## ZnCl2
Measured results
melting point: 581 K

## SrK2P4O12 (congruent)
Measured results
melting point: 977 K

## GeO2 (II, insoluble)
Measured results
melting point: 1359 K

## K (cubic)
Measured results
melting point: 336.7 K

## Nb2Be17
Measured results
melting point: 1978 K

## ZnRb(PO3)3 (incongruent)
Measured results
melting point: 872 K

## KI
Measured results
melting point: 954 K

## Co0.485Nb0.515 (μ, congruent)
Measured results
melting point: 1675 K

## SrCl2 (α)
Measured results
melting point: 1146 K

## Al (99.996% purity)
Measured results
melting point: 933.4 K

## Co (freezing point, IPTS-68 scale)
Measured results
melting point: 1768 K

## AgGaSe2 (I-42d, chalcopyrite)
Measured results
melting point: 1120 K